PtS2 | experimental | band gap 0.95 eV
Xe (solid) | experimental | band gap 9.27 eV
PbTe (Fm-3m, rock salt, direct, 300 K) | experimental | band gap 0.31 eV
Ag2S | experimental | band gap 1.03 eV
SiO2 | experimental | band gap 8.4 eV
PtSb2 (Pa-3, pyrite, thermal gap, extrapolated to 0 K from intrinsic carrier concentration, Hall effect and resistivity) | experimental | band gap 0.11 eV
GaN (P63mc, wurtzite, conduction-band minimum at Gamma, 298 K) | experimental | band gap 3.42 eV
SnO2 (tetragonal, direct) | experimental | band gap 3.8 eV
ZnTe (cathodoluminescence and reflectivity, 77 K) | experimental | band gap 2.38 eV
Li2Sr6CdGe4S16 (cubic) | experimental | band gap 3.8 eV
GaN (P63mc, wurtzite, direct, 300 K) | experimental | band gap 3.44 eV
ZnS (β, 300 K) | experimental | band gap 3.54 eV